Measured properties

composition & method & linear thermal expansion coefficient [10⁻⁶/K] \\
\hline
CaHfO3 (298 K) & experiment & 9.8 \\